Experimental results

formula & method & magnetic order \\
\hline
Fe2O3 (α, below the Morin transition) & experiment & antiferromagnetic \\